Experimental results

## CaSO4(H2O)2
Measured results
elastic constant C46: -1.6 GPa